compound	density (experimental) [g/cm³]
Na2SO3(H2O)7 (monoclinic)	1.54
CsBr (initial density of shock-compression sample)	4.43
FeTiO3 (rhombohedral, 298 K)	4.72
K1.46Pb3.08Bi11.46Se21 (monoclinic, calculated from X-ray cell)	7.485